Values from experiment

According to lab measurements, Nb (773 K) has a Young's modulus of 89.6 GPa.
According to lab measurements, Rh (Fm-3m, fcc) has a Young's modulus of 386 GPa.
According to lab measurements, Al (fcc, 99.5% purity) has a Young's modulus of 70 GPa.
In the laboratory, Sb (wire) shows a Young's modulus of 77.911 GPa.
In the laboratory, InSb (F-43m, zincblende, isotropic polycrystal average) shows a Young's modulus of 61.9 GPa.
According to lab measurements, Ti (commercially pure) has a Young's modulus of 110 GPa.
In the laboratory, Cu (commercial-purity DHP copper, 298 K) shows a Young's modulus of 117 GPa.
In the laboratory, Au (Fm-3m, fcc, 60% cold-worked) shows a Young's modulus of 79.29 GPa.
In the laboratory, Mg2Si shows a Young's modulus of 117.7 GPa.
In the laboratory, Ag shows a Young's modulus of 75.2 GPa.
In the laboratory, Bi0.5Sb1.5Te3 (polycrystal, zone melted, normal to growth direction) shows a Young's modulus of 44 GPa.
According to lab measurements, Pt (Fm-3m, fcc (A1)) has a Young's modulus of 170.64 GPa.
In the laboratory, Cd (373 K) shows a Young's modulus of 57.86 GPa.
According to lab measurements, ZnS (polycrystal, hot-pressed Irtran, 298 K) has a Young's modulus of 96.5 GPa.
According to lab measurements, ZrO2 (ceramic, sintered body, density not fully theoretical, 293 K) has a Young's modulus of 166.71 GPa.
In the laboratory, Ti7Zr7Nb5Ta (polycrystal, as-cast, arc-melted) shows a Young's modulus of 69 GPa.
According to lab measurements, TaSi2 has a Young's modulus of 357 GPa.
In the laboratory, Mg (polycrystal) shows a Young's modulus of 45.34 GPa.
According to lab measurements, SiO2 (amorphous, fused silica, 350 K) has a Young's modulus of 66 GPa.
In the laboratory, (ZrO2)0.92(Y2O3)0.08 (ceramic, cubic, extrapolated to zero porosity, exponential fit, 298 K) shows a Young's modulus of 234.64 GPa.
In the laboratory, Zr shows a Young's modulus of 98 GPa.
In the laboratory, Zn (along c) shows a Young's modulus of 34.5 GPa.
According to lab measurements, Zn (maximum over crystal directions, 298 K) has a Young's modulus of 123.5 GPa.
In the laboratory, Al2O3 (ceramic, 99.5% purity, approximate) shows a Young's modulus of 363 GPa.